Laboratory data

[measured] Fe: Young's modulus = 216 GPa
[measured] Mn: Young's modulus = 187 GPa
[measured] Ti (P63/mmc, hcp): Young's modulus = 101.99 GPa
[measured] BN (ceramic, hexagonal, hot-pressed, anisotropic, parallel direction, 973 K): Young's modulus = 10.6 GPa
[measured] NbBe12 (tetragonal, 1644 K): Young's modulus = 103 GPa
[measured] AlN (whisker, along its axis): Young's modulus = 335 GPa
[measured] Co (modulus in tension): Young's modulus = 211 GPa
[measured] Ti (polycrystal, wire): Young's modulus = 115 GPa